{"formula": "MnF3 (monoclinic, A-type)", "source": "measured", "Néel temperature [K]": 43}
{"formula": "La2CuO4 (prepared in air)", "source": "measured", "Néel temperature [K]": 220}
{"formula": "EuGd2O4 (orthorhombic)", "source": "measured", "Néel temperature [K]": 4.5}
{"formula": "Dy2O3", "source": "measured", "Néel temperature [K]": 1.2}
{"formula": "Gd2NiB10 (Pbam)", "source": "measured", "Néel temperature [K]": 33}
{"formula": "Mn0.9Fe0.1Si (P213, B20, helimagnetic ordering)", "source": "measured", "Néel temperature [K]": 6.8}
{"formula": "CuCl2", "source": "measured", "Néel temperature [K]": 24}
{"formula": "ErCrO3 (Pnma, Cr sublattice)", "source": "measured", "Néel temperature [K]": 133}
{"formula": "Mn0.8Fe0.2WO4 (lower of two transitions)", "source": "measured", "Néel temperature [K]": 8.5}
{"formula": "(NH4)2FeCl5(H2O) (upper of two magnetic transitions)", "source": "measured", "Néel temperature [K]": 7.2}
{"formula": "Cr0.995V0.005", "source": "measured", "Néel temperature [K]": 255}
{"formula": "CoZnTiO4 (Fd-3m, ceramic, spinel)", "source": "measured", "Néel temperature [K]": 28}
{"formula": "EuZn5", "source": "measured", "Néel temperature [K]": 11}
{"formula": "EuPb3 (Pm-3m, AuCu3 type)", "source": "measured", "Néel temperature [K]": 22}
{"formula": "Fe1.068Te (Fe sublattice, undoped)", "source": "measured", "Néel temperature [K]": 67}
{"formula": "CuCl2(H2O)2 (weighted mean of several measurement methods)", "source": "measured", "Néel temperature [K]": 4.3}
{"formula": "PrBa2Cu3O6.4 (ceramic, tetragonal, ordering of Pr sublattice)", "source": "measured", "Néel temperature [K]": 9.5}
{"formula": "ErP", "source": "measured", "Néel temperature [K]": 3.1}
{"formula": "NpCr2Si2 (I4/mmm, ThCr2Si2 type)", "source": "measured", "Néel temperature [K]": 73}
{"formula": "Al0.4Cr1.6BeO4", "source": "measured", "Néel temperature [K]": 20}
{"formula": "Fe2O3 (R-3c, hematite (α, corundum type), weakly ferromagnetic below this temperature)", "source": "measured", "Néel temperature [K]": 956}
{"formula": "Mn27Si47", "source": "measured", "Néel temperature [K]": 42}
{"formula": "PbVO3 (tetragonal perovskite, two-dimensional antiferromagnetic order)", "source": "measured", "Néel temperature [K]": 43}
{"formula": "CoS0.8Se1.2", "source": "measured", "Néel temperature [K]": 90}